## Ce2(SO4)3(H2O)8 (from room-temperature susceptibility, Curie law without Weiss constant, for Ce, 298 K)
Experimental results
effective paramagnetic moment: 2.4 μB

## HoAgSe2 (polycrystal, ErAgSe2 type, Curie-Weiss fit 40-300 K, for Ho)
Experimental results
effective paramagnetic moment: 11 μB

## ErBa2Cu3O6.16 (tetragonal, vacuum annealed, oxygen-deficient, for Er)
Experimental results
effective paramagnetic moment: 9.6 μB

## Yb2(SO4)3(H2O)8 (from room-temperature susceptibility, Curie law without Weiss constant, for Yb, 298 K)
Experimental results
effective paramagnetic moment: 4.6 μB

## Ho2Co3Si5 (for Ho)
Experimental results
effective paramagnetic moment: 11 μB

## K3Fe(CN)6 (for Fe)
Experimental results
effective paramagnetic moment: 2.2 μB

## La(Ni0.95Al0.05)13 (for Ni)
Experimental results
effective paramagnetic moment: 1.4 μB

## (NH4)2Mn(SO4)2(H2O)6 (for Mn)
Experimental results
effective paramagnetic moment: 5.9 μB

## Ho2Se3 (Fddd, polycrystal, ζ, Sc2S3 type, for Ho)
Experimental results
effective paramagnetic moment: 11 μB

## K2CaCo(NO2)6 (low spin, for Co)
Experimental results
effective paramagnetic moment: 1.9 μB

## Zn0.999725Mn0.000275 (polycrystal, 275 ppm Mn, cold-rolled, common value above 27 ppm, for Mn)
Experimental results
effective paramagnetic moment: 4.3 μB

## CoCl2(H2O)6 (for Co)
Experimental results
effective paramagnetic moment: 4.6 μB